formula & method & superconducting temperature [K] \\
\hline
Mo0.75Re0.25 & experiment & 10 \\
Cu0.12Bi2Se3 (Cu-intercalated, n-type) & experiment & 3.8 \\
LaFePO & experiment & 6.6 \\
Sr0.5Rb0.5BiO3 (approximate value) & experiment & 13 \\